Values from experiment

Y (Im-3m, β, bcc) by measurement -> melting point 1777 K
Sn (approximate) by measurement -> melting point 506 K